Experimental results

Si (Si 2p, Si0 peak, wafer under SiO2 with Au nanoparticles, for Si) by measurement -> core-level binding energy 99.6 eV
Pr6O11 (1s, lattice oxide component, for O) by measurement -> core-level binding energy 528.4 eV
ZnO (film, 1s, for O) by measurement -> core-level binding energy 529.75 eV
Ca (2p1/2, for Ca) by measurement -> core-level binding energy 349.7 eV